Au₂Al is a metal, with no bandgap.

MgAl has a bandgap of 0 eV. It is a metal.

Cerium trialuminide (CeAl₃) is metallic, so its bandgap is 0 eV.

What is the bandgap of triiron aluminide (Fe₃Al)? It has none, as it is a metal.

For CASN (CaAlSiN₃), E_g = 4.91 eV.

For V₅Al₈, the bandgap is zero.